Experimental results

W (for N2) | experimental | heat of adsorption 356 kJ/mol